Values from experiment

ZnS (film) by measurement -> refractive index 2.33
BN (at 2.91061e+06 nm, at 103 GHz) by measurement -> refractive index 2.272
CaO (at 589 nm, 298 K) by measurement -> refractive index 1.837
LiAlO2 (at 589 nm, least principal value) by measurement -> refractive index 1.6038
CeO2 (Fm-3m, fluorite, infrared) by measurement -> refractive index 2.2
CaAl2Si2O8 (at 589 nm, hexagonal anorthite, along c) by measurement -> refractive index 1.59
TiO2 (P42/mnm, at 589 nm, rutile, average over directions, 298 K) by measurement -> refractive index 2.72
MgF2 (middle of the visible) by measurement -> refractive index 1.384
CaSiO3 (film, at 600 nm) by measurement -> refractive index 1.68
(NH4)2Mn2(SO4)3 (at 589 nm, langbeinite) by measurement -> refractive index 1.57
NaCu4(AsO4)3 (at 589 nm, greatest principal value) by measurement -> refractive index 1.96
Pb5(PO4)3Cl (at 589 nm, pyromorphite) by measurement -> refractive index 2.058